composition	isomer shift (measured) [mm/s]
CoFe2O4 (powder, relative to metallic iron, B (octahedral) site, 200-500 nm particles, for Fe, 298 K)	0.37
TeCl2 (against 125I/Cu, for Te, 78 K)	0.48
CoSi (against alpha-Fe, absorber convention, 57Fe probe at Co site, for Fe)	0.26
Fe3O4 (magnetite, Fe2.5+ B site, against metallic Fe, for Fe, 130 K)	0.76
Fe5(PO3OH)2(PO4)2(H2O)4 (powder, hureaulite, Fe(3) site, relative to Fe metal at room temperature, for Fe, 295 K)	1.243
SbCl5 (relative to 121Sb in SnO2, for Sb, 80 K)	-3.5
NH4Fe(SO4)2(H2O)12 (relative to Fe metal, for Fe, 298 K)	0.38
NH4IO3 (129I, relative to ZnTe, for I, 80 K)	1.31